- ZrSiO4 (I41/amd, zircon, four shorter of eight Zr-O bonds, for Zr-O): bond length (measured) 2.15 Å